{"formula": "Se (at 10600 nm, trigonal (32), in the basal plane, 293 K)", "source": "measured", "refractive index": 2.6}
{"formula": "K2CrO4 (at 589 nm, least principal value)", "source": "measured", "refractive index": 1.7}
{"formula": "P2O5 (at 589 nm, uniaxial form, in the basal plane)", "source": "measured", "refractive index": 1.6}
{"formula": "Pb5(PO4)3Cl (at 589 nm, pyromorphite, in the basal plane, 298 K)", "source": "measured", "refractive index": 2}
{"formula": "KH2PO4 (at 577 nm, tetragonal, in the basal plane, 473 K)", "source": "measured", "refractive index": 1.5}
{"formula": "Na3PO4(H2O)8 (at 589 nm, greatest principal value)", "source": "measured", "refractive index": 1.5}
{"formula": "Si (infrared, rounded value)", "source": "measured", "refractive index": 3.5}
{"formula": "(NH4)2Co(SO4)2(H2O)6 (at 589 nm, greatest principal value)", "source": "measured", "refractive index": 1.5}